TiO2 (I41/amd, anatase, 298 K) by measurement -> density 3.9 g/cm³
Ce (hexagonal, 298 K) by measurement -> density 6.7 g/cm³
NH4Co(NH3)2(NO2)4 (orthorhombic, 298 K) by measurement -> density 1.9 g/cm³
Y2O3 (powder, Eu-doped phosphor, true density) by measurement -> density 5.1 g/cm³
Na2Mg3Fe2Si8O22(OH)2 (C2/m, magnesioriebeckite) by measurement -> density 3.1 g/cm³
Na2S by measurement -> density 1.9 g/cm³
Ni3(AsO4)2 (P21/c, xanthiosite, calculated from X-ray cell) by measurement -> density 5.4 g/cm³
Mn2NaSi3O8(OH) (P-1, serandite) by measurement -> density 3.3 g/cm³
PbWO4 (Y-doped scintillator) by measurement -> density 8.3 g/cm³
K2Hg(CN)4 (Fd-3m, spinel) by measurement -> density 2.4 g/cm³
U (polycrystal, alpha, as cast, depleted uranium) by measurement -> density 19 g/cm³
CsGa(SO4)2(H2O)12 (alum) by measurement -> density 2.1 g/cm³
ZnGa2S4 (I-4, defect chalcopyrite, structure uncertain) by measurement -> density 3.8 g/cm³
WS2 (tungstenite) by measurement -> density 7.4 g/cm³
Pb6Cr(CrO4)2(SO4)(OH)7FCl (evanichite, trigonal, calculated from X-ray cell) by measurement -> density 5.9 g/cm³
K (78 K) by measurement -> density 0.9 g/cm³